Reported measurements

NiAs2 (rammelsbergite, marcasite type) | lab-measured | unit cell a = 4.757 Å, b = 5.797 Å, c = 3.542 Å
Al5.6Li2.9Cu (R, 1/1 cubic approximant) | lab-measured | unit cell a = 13.89 Å
MgO (Fm-3m, NaCl type, regression of lattice parameter data, value at 0 C, 273 K) | lab-measured | unit cell a = 4.21 Å
ZnSnP2 | lab-measured | unit cell a = 5.651 Å
TiO2 (I41/amd, powder, anatase, 295 K) | lab-measured | unit cell a = 3.783 Å, c = 9.528 Å
Mn (δ, cI2, high-temperature phase) | lab-measured | unit cell a = 3.081 Å
CsGdGeS4 (orthorhombic) | lab-measured | unit cell a = 6.466 Å, b = 6.735 Å, c = 17.683 Å
KSnOPO4 | lab-measured | unit cell a = 13.145 Å
Cu5FeS4 (low-bornite, tetragonal, 298 K) | lab-measured | unit cell a = 10.94 Å, c = 21.88 Å
Li4Ti5O12 (Fd-3m, spinel, start of discharge) | lab-measured | unit cell a = 8.36 Å
BaO2(H2O2)2 (γ) | lab-measured | unit cell a = 16.837 Å, b = 6.407 Å, c = 8.005 Å
ZnSe (F-43m, zinc blende, 300 K) | lab-measured | unit cell a = 5.667 Å
FeSe (P4/nmm, tetragonal) | lab-measured | unit cell a = 3.762 Å
Pd9Ag2Bi2S4 (I4/mmm, thalhammerite, synthetic, average tetragonal substructure, 293 K) | lab-measured | unit cell a = 8.027 Å, c = 9.153 Å
CuPb(SO4)(OH)2 (linarite) | lab-measured | unit cell a = 9.682 Å
MnLa2S4 (monoclinic superstructure) | lab-measured | unit cell a = 16.71 Å, b = 10.94 Å, c = 14.12 Å
CeGeO4 (I41/a, scheelite) | lab-measured | unit cell a = 5.045 Å, c = 11.167 Å
Sn2P2S6 (monoclinic, second modification) | lab-measured | unit cell c = 11.24 Å
AlCo (β, cP2) | lab-measured | unit cell a = 2.87 Å
NpI3 (PuBr3 type) | lab-measured | unit cell a = 14.03 Å, b = 4.3 Å, c = 9.95 Å
Pb3Mg3TeO6(PO4)2 (P321, trigonal) | lab-measured | unit cell a = 8.407 Å, c = 5.216 Å
MnSc2S4 (Fd-3m, spinel) | lab-measured | unit cell a = 10.613 Å
SiO2 (high cristobalite (β), cubic, high-temperature phase) | lab-measured | unit cell a = 7.13 Å
Cr2P4O13 | lab-measured | unit cell a = 8.097 Å, b = 8.787 Å, c = 13.098 Å
Ba7.96Ga15.9Sn30.1 (I-43m, 4.3e+19 carriers per cm³, type-VIII clathrate, n-type, 300 K) | lab-measured | unit cell a = 11.593 Å
YAuPb (F-43m, powder, MgAgAs type) | lab-measured | unit cell a = 6.729 Å
Ta3Au (Im-3m, bcc (A2), metastable, rapidly quenched) | lab-measured | unit cell a = 3.283 Å
Sr(Mg0.5Os0.5)O3 (tetragonal) | lab-measured | unit cell a = 7.86 Å, c = 7.92 Å
Cu0.798Ti0.202 (Fm-3m, A1 (fcc), metastable extended solid solution, rapidly solidified) | lab-measured | unit cell a = 3.703 Å
NbVTaSn (Pm-3n, polycrystal, beta-W type) | lab-measured | unit cell a = 5.175 Å
Mn2.5Ga (I4/mmm, film, D0_22, on Cr (001)) | lab-measured | unit cell c = 7.07 Å
Mo5Si3 (pure, not carbon-stabilised) | lab-measured | unit cell a = 9.62 Å, c = 4.9 Å